ZnO (film, direct; SILAR film annealed at 450 C in 3.5 litre/min oxygen, UV-VIS absorbance Tauc plot, 298 K) | experimental | optical gap 3.23 eV
BaSnO3 (cubic perovskite, UV-Vis spectroscopy) | experimental | optical gap 2.9 eV
CeO2 (powder, Tauc plot, (αhν)^2, direct; high-surface-area precipitated powder, UV-vis diffuse reflectance) | experimental | optical gap 2.95 eV
K6Sb12O18(SbS3)2 (cetineite, optical absorption threshold, 298 K) | experimental | optical gap 2.29 eV
GaAs (approximate absorption onset, direct, optical absorption, 294 K) | experimental | optical gap 1.42 eV
TiO2 (I41/amd, film, anatase, treated in argon and O2) | experimental | optical gap 3.2 eV
Zn0.98Fe0.02O (direct gap, UV-vis Tauc plot) | experimental | optical gap 3.21 eV
Mg0.95Co0.05TiO3 (film, RF sputtered) | experimental | optical gap 4.16 eV
Si3N4 (amorphous, film, Tauc gap, hydrogenated a-SiN near stoichiometric composition, approximate) | experimental | optical gap 5.2 eV
Bi3O4Cl (powder) | experimental | optical gap 2.79 eV
Sb7S8Br2(AlCl4)3 (P212121, absorption edge, approximate, optical absorption spectroscopy) | experimental | optical gap 2.03 eV
Cr2O3 (film, direct, sputtered at 40 °C, annealed at 500 °C, UV-vis absorption) | experimental | optical gap 2.99 eV
Si (amorphous, film, protocrystalline, hydrogenated pc-Si:H, PECVD absorber, approximate) | experimental | optical gap 1.9 eV
GaN (film, approximate band edge, film suggested to be mainly zincblende, photocurrent spectroscopy) | experimental | optical gap 3.3 eV
LaMg0.6667Ta0.3333O3 (powder, perovskite, diffuse reflectance) | experimental | optical gap 4.6 eV
In2Te3 (β, optical, 300 K) | experimental | optical gap 1.03 eV
CdS (film, hexagonal, direct, as grown at 80 C, transmittance) | experimental | optical gap 2.58 eV
Fe0.25Ti0.75O1.875 (film, passive film, mobility gap) | experimental | optical gap 2.95 eV
TiO2 (amorphous, film) | experimental | optical gap 3.8 eV
SiC (film, polycrystalline, plasma-CVD at 800 C, mainly hexagonal, indirect extrapolation, approximate, optical absorption) | experimental | optical gap 2.8 eV
SnS2 (nanosheets, diffuse reflectance and PL) | experimental | optical gap 2.19 eV
Cu2ZnGeS4 (orthorhombic wurtz-stannite, optical band edge) | experimental | optical gap 2.1 eV
SnO2 (tetragonal, along c, 298 K) | experimental | optical gap 4.1 eV
ZnO (film, ALD film, optical measurement) | experimental | optical gap 3.28 eV